Laboratory data

Experiment gives Ca2.8Fe0.7Al1.3Si3O12 (Ia-3d, garnet, relative to Fe; eightfold Fe2+, for Fe, 298 K) an isomer shift of 1.3 mm/s. Experiments find that Nd2Fe17N2.6 (6c site, relative to room-temperature alpha-iron, for Fe, 85 K) has an isomer shift of 0.29 mm/s. Experiment gives Nb2Te2O9 (against Cu-matrix source at 80 K, for Te, 80 K) an isomer shift of 0.85 mm/s. Experiment gives Fe0.918C0.082 (martensite, against alpha-Fe; Fe with second-neighbour C, virgin martensite, for Fe, 80 K) an isomer shift of 0.15 mm/s. Experiment gives FeTiNdO5 (4f site, relative to iron, for Fe) an isomer shift of 0.44 mm/s. Experiments find that EuSe (against EuF3, for Eu) has an isomer shift of -13 mm/s. Experiments find that K3Fe(CN)6 (against iron in stainless steel, for Fe) has an isomer shift of -0.05 mm/s. Experiment gives FeSO4(H2O)7 (relative to iron metal, for Fe, 298 K) an isomer shift of 1.3 mm/s. Experiments find that FeSi2 (α, relative to alpha-Fe; doublet with 0.47 mm/s splitting, for Fe) has an isomer shift of 0.23 mm/s. Experiments find that (Mg0.99Fe0.01)3Si2O5(OH)4 (antigorite, against Fe metal; octahedral Fe2+, for Fe, 298 K) has an isomer shift of 1.1 mm/s. Experiment gives Fe2O3 (R-3c, hematite (α), relative to alpha-Fe, for Fe, 300 K) an isomer shift of 0.39 mm/s. Experiments find that SnTe (Fm-3m, rock-salt, relative to alpha-Sn, for Sn) has an isomer shift of 1.2 mm/s. Experiment gives FeTiO3 (R-3, ilmenite, against metallic iron at room temperature; ilmenite in lunar rock, for Fe, 77 K) an isomer shift of 1.2 mm/s. Experiments find that YBa2Cu2.95Fe0.05O7 (relative to bcc Fe; component D-4 (Cu1 site); oxygen-loaded at 723 K, oxygen content 7-x, for Fe, 298 K) has an isomer shift of -0.12 mm/s. Experiment gives Na5IO6 (129I, relative to ZnTe, for I) an isomer shift of -3.2 mm/s. Experiments find that EuPd2Si2 (I4/mmm, polycrystal, ThCr2Si2 type, relative to 151SmF3 source, main component, for Eu, 296 K) has an isomer shift of -7.6 mm/s. Experiment gives Fe9O3(Si6O17)(OH)5 (P21/c, deerite, vs alpha-Fe; Fe3+ doublet with splitting 0.80; natural sample, minor Mg, Al, for Fe, 77 K) an isomer shift of 0.59 mm/s. Experiments find that Mn3(Fe(CN)6)2 (relative to iron metal, for Fe, 80 K) has an isomer shift of -0.097 mm/s. Experiments find that FeSb2 (löllingite, relative to metallic Fe, for Fe, 298 K) has an isomer shift of 0.45 mm/s. Experiments find that I2Cl6 (against ZnTe, 127I scale, for I) has an isomer shift of -1.3 mm/s. Experiment gives SrFeO3 (Pm-3m, cubic perovskite, relative to iron metal, for Fe, 4 K) an isomer shift of 0.15 mm/s. Experiments find that FePO4 (P3121, α, relative to α-iron at 295 K, for Fe, 78 K) has an isomer shift of 0.39 mm/s. Experiment gives InSbO4 (relative to SnO2 source, for Sb, 78 K) an isomer shift of 0 mm/s. Experiment gives Mg3TeO6 (dilute 129I from Te decay in source, relative to ZnTe, for I) an isomer shift of -3.5 mm/s. Experiment gives FeTi (film, relative to metallic iron, for Fe) an isomer shift of -0.12 mm/s. Experiment gives Fe3O4 (against bcc Fe; B site, Fe(II, III), for Fe, 298 K) an isomer shift of 0.67 mm/s. Experiments find that CuFe2O4 (ceramic, cubic, against metallic iron, quenched from 1000 C, for Fe, 298 K) has an isomer shift of 0.35 mm/s. Experiment gives GaAs (vs CuI; dilute 129I impurity from implanted 129mTe, after laser annealing, probably substitutional site, for I, 4.2 K) an isomer shift of -0.67 mm/s. Experiments find that Sr2FeMoO6 (polycrystal, tetragonal double perovskite, against metallic iron; Fe on ordered site, strongly disordered, annealed 960 C, for Fe, 10 K) has an isomer shift of 0.72 mm/s. Experiment gives Na3Fe(CN)5NH3(H2O) (relative to metallic Fe, for Fe, 298 K) an isomer shift of 0.007 mm/s. Experiments find that FeTe2 (Pnnm, marcasite, relative to metallic Fe, for Fe, 298 K) has an isomer shift of 0.47 mm/s. Experiment gives FeBr2 (relative to iron metal at room temperature, for Fe, 77 K) an isomer shift of 1.2 mm/s.